formula, source, hyperfine field [T]
"FeOCl (powder, for Fe, 4.2 K)", measured, 44
"TmFe4B (6i site, 2 B neighbours, for Fe, 300 K)", measured, 15.5
"HgCr2Se4 (A site, for Hg, 4.2 K)", measured, 44.6
"Fe3Si (Fm-3m, D0_3, B site, approximate, for Fe)", measured, 31.5
"MgFe2O4 (Fd-3m, ceramic, spinel, tetrahedral (A) site, bulk value, inversion degree 0.91, for Fe, 3 K)", measured, 50.99
"FePd (disordered alloy, for Fe, 298 K)", measured, 32
"GdCo2 (dilute Ta impurity probe on Gd site, for Ta)", measured, 19.7
"LiFeSnO4 (approximate, crystal form not distinguished, for Fe, 20 K)", measured, 55
"Fe (dilute impurity in iron host, for Ga)", measured, 9.4
"FeOOH (Pnma, goethite (α), for Fe, 4.2 K)", measured, 50.6
"EuSe (antiferromagnetic state, for Eu)", measured, 26.7
"Fe3O4 (Fd-3m, magnetite, octahedral B site, bulk, for Fe)", measured, 45.6